Measured properties

composition, source, Néel temperature [K]
EuFe0.9Co0.1O3, measured, 605
Fe1.56Rh0.44O3, measured, 760
Fe3(PO4)2(H2O)4 (approximate), measured, 15
NdB6, measured, 8.7